{"formula": "Al2O3 (amorphous, film, ALD film grown at 300 C)", "source": "experimental", "static permittivity": 7.8}
{"formula": "MgTiO3 (ceramic, microwave, near 10 GHz; sintered at 1350 C from mechanically activated powder)", "source": "experimental", "static permittivity": 17.3}
{"formula": "Pb0.85Ca0.05Sr0.1Ti0.9Fe0.1O3 (ceramic, poled at 6 kV/mm, along poling axis, constant stress)", "source": "experimental", "static permittivity": 200}
{"formula": "Ca0.7Nd0.3Ti0.7Al0.3O3 (Pnma, ceramic, orthorhombic perovskite, at microwave frequencies, sintered at 1350 °C)", "source": "experimental", "static permittivity": 43}